Sr0.48Ba0.52Nb2O6 (tetragonal tungsten bronze) by measurement -> ferroelectric Curie temperature 105 °C
Na0.52K0.435Li0.045Nb0.905Sb0.045Ta0.05O3 (ceramic) by measurement -> ferroelectric Curie temperature 339 °C
SrBi2Nb2O9 by measurement -> ferroelectric Curie temperature 432 °C
Sr2Bi4Ti5O18 by measurement -> ferroelectric Curie temperature 285 °C
SbSI (approximate value) by measurement -> ferroelectric Curie temperature 20 °C
KH2AsO4 by measurement -> ferroelectric Curie temperature -174 °C
Sr0.105K0.425Bi0.455TiO3 (ceramic, perovskite) by measurement -> ferroelectric Curie temperature 250 °C
BaBi4Ti4O15 (ceramic) by measurement -> ferroelectric Curie temperature 415 °C
NH4HSO4 (lower Curie point) by measurement -> ferroelectric Curie temperature -119 °C
Ba0.7Sr0.3TiO3 (ceramic, tetragonal perovskite, sintered at 1400 C, at 1 kHz, diffuse transition) by measurement -> ferroelectric Curie temperature 33 °C
Bi0.5Pb0.5Sc0.25Fe0.25Ti0.5O3 (ceramic, near morphotropic phase boundary) by measurement -> ferroelectric Curie temperature 440 °C
BaTiO3 (ceramic, 3 at.% Li-doped, at 100 kHz, on heating, approximate) by measurement -> ferroelectric Curie temperature 130 °C
Bi4Ti2.98Nb0.01Ta0.01O12 (ceramic) by measurement -> ferroelectric Curie temperature 670 °C
BiFeO3 by measurement -> ferroelectric Curie temperature 830 °C
BaTiO3 (perovskite, upper limit of tetragonal P4mm ferroelectric phase) by measurement -> ferroelectric Curie temperature 120 °C
K0.5Na0.5NbO3 (ceramic, 1 mol% La added, transition to cubic) by measurement -> ferroelectric Curie temperature 342 °C
PbZr0.975Ti0.025O3 (doped with 1 wt% Nb2O5, approximate) by measurement -> ferroelectric Curie temperature 215 °C
Pb(Ni0.33Ta0.67)O3 (perovskite) by measurement -> ferroelectric Curie temperature -180 °C
K0.5Na0.5NbO3 (approximate, tetragonal to cubic) by measurement -> ferroelectric Curie temperature 400 °C
PbSc0.5Ta0.5O3 (ceramic) by measurement -> ferroelectric Curie temperature 25 °C
Ba0.67Sr0.33TiO3 by measurement -> ferroelectric Curie temperature 27 °C
Pb0.95Sr0.05Zr0.53Ti0.47O3 (ceramic) by measurement -> ferroelectric Curie temperature 360 °C
PbTiO3 (film, epitaxial (111) film on sapphire) by measurement -> ferroelectric Curie temperature 490 °C
Ba0.6Bi0.2Na0.2TiO3 (ceramic, tetragonal perovskite) by measurement -> ferroelectric Curie temperature 230 °C